Reported measurements

According to lab measurements, ZnO (film, 3e+20 carriers per cm³, B-doped, 1.23 at.% B, pulsed laser deposited, 500 nm thick, Hall) has an electron mobility of 47.2 cm²/(V s). In the laboratory, In0.53Ga0.47As (zincblende) shows an electron mobility of 10000 cm²/(V s). In the laboratory, Al0.13Ga0.87As (film, 3.5e+15 carriers per cm³, LPE, approximate, 75 K) shows an electron mobility of 2300 cm²/(V s). In the laboratory, GaN (film, on 3.5 deg off-axis 6H-SiC with AlN nucleation layer, 298 K) shows an electron mobility of 932 cm²/(V s).